Reported measurements

According to lab measurements, TiN (δ, cubic) has a microindentation hardness of 2450 kgf/mm².
According to lab measurements, MoSi2 (100 g load, 293 K) has a microindentation hardness of 1290 kgf/mm².
In the laboratory, Cr2N shows a microindentation hardness of 1571 kgf/mm².
In the laboratory, In0.205Ga0.795As (load 50 g, extrapolated to crack-free impressions) shows a microindentation hardness of 725 kgf/mm².
According to lab measurements, C (diamond, 50 g load) has a microindentation hardness of 8000 kgf/mm².
In the laboratory, Mn0.574Zn0.354Fe2.072O4 (ceramic, hot isostatically pressed, grain size 200 um, 298 K) shows a microindentation hardness of 620 kgf/mm².
According to lab measurements, CrN (load 50 g) has a microindentation hardness of 1093 kgf/mm².
In the laboratory, TiSi (Pnma, B27 orthorhombic, 100 g load) shows a microindentation hardness of 1040 kgf/mm².